gallium(III) antimonide
Gap: 0.7 eV

Ga0.6In0.4As
Gap: 0.9 eV

gallium(III) telluride
Gap: 1.1 eV

Nb5Ga3
Gap: 0 eV